Reported measurements

By experiment, one obtains for HgBr2 (two nearest Br neighbours, for Hg-Br) a bond length of 2.48 Å.
By experiment, one obtains for Ba3Si4Nb6O26 (P-62m, for Ba-O) a bond length of 2.867 Å.
By experiment, one obtains for H2O (ice V, average hydrogen-bond length, for O-O, 110 K) a bond length of 2.8 Å.
Measurements on Pu5Ir3 (I4/mcm, W5Si3 type, approximately stoichiometric, for Ir-Ir) yield a bond length of 2.86 Å.
By experiment, one obtains for NaNO2 (Imm2, III, refinement including rotational motion, for Na-O, 423 K) a bond length of 2.505 Å.
Measurements on Cr2O3 (R-3c, corundum, mean M-O distance, six-coordinate metal, for Cr-O) yield a bond length of 1.99 Å.
By experiment, one obtains for LaN (Fm-3m, NaCl type (B1), for La-N) a bond length of 2.648 Å.
By experiment, one obtains for SeO3 (cyclic tetramer, exocyclic oxygen, first of two, for Se-O) a bond length of 1.54 Å.
Measurements on Cs2Re2Br8 (Pbca, Br(1) site, for Re-Br) yield a bond length of 2.474 Å.
Measurements on Na2Si2O5 (α, mean, non-bridging oxygen, for Si-O) yield a bond length of 1.578 Å.
By experiment, one obtains for Gd10Cl18C4 (within C2 unit, for C-C) a bond length of 1.47 Å.
Measurements on CaMgSi2O6 (C2/c, diopside, mean, for Mg-O) yield a bond length of 2.08 Å.
By experiment, one obtains for ThO2 (CaF2 type, for Th-O) a bond length of 2.424 Å.
By experiment, one obtains for BiOBr (P4/nmm, PbFCl type, for Bi-O) a bond length of 2.32 Å.
By experiment, one obtains for ZrP (α, for Zr-P) a bond length of 2.632 Å.
Measurements on CoSb2 (P21/c, arsenopyrite type, short metal-metal bond, for Co-Co, 298 K) yield a bond length of 3.04 Å.
Measurements on MnSe2 (Pa-3, pyrite, for Se-Se, 298 K) yield a bond length of 2.33 Å.
Measurements on FeNb3Se10 (P21/m, shortest Se-Se pair, trigonal prismatic chain, for Se-Se) yield a bond length of 2.348 Å.
Measurements on NiAs2 (r, pararammelsbergite, average of six distances, for Ni-As, 298 K) yield a bond length of 2.379 Å.
By experiment, one obtains for La0.95Ca0.05MnO3 (Pnma, orthorhombic perovskite, Pnma, Mn-O(I) bond of distorted octahedron, for Mn-O, 4.2 K) a bond length of 1.956 Å.
By experiment, one obtains for BaS3 (P-421m, within trisulphide ion, for S-S) a bond length of 2.07 Å.
By experiment, one obtains for Rb2ZrF6 (average Zr-F, six-coordinate Zr, for Zr-F) a bond length of 2.04 Å.
Measurements on Rh (for Rh-Rh) yield a bond length of 2.69 Å.
Measurements on GdOCl (P4/nmm, PbFCl type, for Gd-O) yield a bond length of 2.278 Å.
By experiment, one obtains for BaNa (for Ba-Na) a bond length of 4.27 Å.
By experiment, one obtains for AuXe4(Sb2F11)2 (for Au-Xe) a bond length of 2.74 Å.
By experiment, one obtains for RbI (Fm-3m, rock salt, for Rb-I, 298 K) a bond length of 3.662 Å.
By experiment, one obtains for Sm (to 6 neighbours in same close-packed layer, for Sm-Sm, 298 K) a bond length of 3.629 Å.
By experiment, one obtains for Ca (P63/mmc, γ, hcp, for Ca-Ca, 733 K) a bond length of 3.95 Å.
Measurements on NdBrH2 (R-3m, for Nd-Br) yield a bond length of 2.934 Å.
By experiment, one obtains for BaTi0.9Zr0.1O3 (ceramic, tetragonal, shorter of two Ba-O distances, for Ba-O) a bond length of 2.827 Å.
Measurements on N2O5 (P63/mmc, within NO3- ion, for N-O) yield a bond length of 1.243 Å.